Zn (in the basal plane, 75 K) was studied experimentally, and its linear thermal expansion coefficient equals 0 10⁻⁶/K.

AlN (P63mc, wurtzite, in the basal plane, 700 K) was studied experimentally, and its linear thermal expansion coefficient equals 4.95 10⁻⁶/K.

Al2O3 (α, along c) was studied experimentally, and its linear thermal expansion coefficient equals 8.5 10⁻⁶/K.

K2SO4 (293 to 873 K) was studied experimentally, and its linear thermal expansion coefficient equals 90 10⁻⁶/K.

SiC (373 to 2673 K) was studied experimentally, and its linear thermal expansion coefficient equals 5.68 10⁻⁶/K.

Ag2Al (powder, along c, 500 K) was studied experimentally, and its linear thermal expansion coefficient equals 16 10⁻⁶/K.

U2O(PO4)2 (β, along c) was studied experimentally, and its linear thermal expansion coefficient equals 2.8 10⁻⁶/K.

GaN (film, epitaxial on sapphire, along c, 298 K) was studied experimentally, and its linear thermal expansion coefficient equals 2.9 10⁻⁶/K.

As measured, ZnS (polycrystal, CVD) is found to have a linear thermal expansion coefficient of 7.4 10⁻⁶/K.

CdSe (P63mc, wurtzite, in the basal plane, 300 K) was studied experimentally, and its linear thermal expansion coefficient equals 4.4 10⁻⁶/K.

ZrO2 (ceramic, engineering ceramic) was studied experimentally, and its linear thermal expansion coefficient equals 10 10⁻⁶/K.

As measured, MgAl2O4 (Fd-3m, spinel) is found to have a linear thermal expansion coefficient of 9.1 10⁻⁶/K.

SiC (ceramic, pressureless sintered with aids, density 3.08-3.15 g/cm3, 298 to 1473 K) was studied experimentally, and its linear thermal expansion coefficient equals 4.6 10⁻⁶/K.

C (graphite) was studied experimentally, and its linear thermal expansion coefficient equals 3.8 10⁻⁶/K.

Ni (474 K) was studied experimentally, and its linear thermal expansion coefficient equals 14.2 10⁻⁶/K.

As measured, B4C (ceramic, porosity 0-5%, 293 to 1255 K) is found to have a linear thermal expansion coefficient of 4.5 10⁻⁶/K.